Q: What bond length has been measured for Bi2Te2Se (for Bi-Te)?
A: 3.05 Å.

Q: What bond length has been measured for NiP (NiP type (oP16), for Ni-Ni)?
A: 2.53 Å.

Task: give the experimental result for Xe (fcc, bulk solid reference, for Xe-Xe, 5 K).
Answer: bond length 4.35 Å

Q: What bond length has been measured for AgI (F-43m, zinc blende, for Ag-I, 298 K)?
A: 2.8 Å.

Task: give the experimental result for Mg0.05Fe1.03Mn0.92SiO4 (Pnma, olivine, mean Si-O distance, for Si-O, 297 K).
Answer: bond length 1.636 Å

Task: give the experimental result for Gd2Fe17 (R-3m, powder, Th2Zn17 type, annealed at 1050 C, for Fe-Fe).
Answer: bond length 2.39 Å

Task: give the experimental result for CdCl2 (CdCl2 type, for Cd-Cl).
Answer: bond length 2.65 Å

Q: What bond length has been measured for Mg2Al2SiO5(OH)4 (amesite, mean of four bonds, tetrahedral site T22, for Si-O)?
A: 1.649 Å.

Task: give the experimental result for Si2N2O (longest of three distinct Si-N bonds, for Si-N).
Answer: bond length 1.75 Å

Task: give the experimental result for Zr3N4 (I-43d, Th3P4 type, four shorter of eight bonds, for Zr-N).
Answer: bond length 2.19 Å

Task: give the experimental result for LaAs (Fm-3m, NaCl type, for La-As).
Answer: bond length 3.06 Å

Task: give the experimental result for CuCl2CuB2O4(H2O)4 (P4/n, bandylite, long axial bond of distorted octahedron, for Cu-Cl).
Answer: bond length 2.8 Å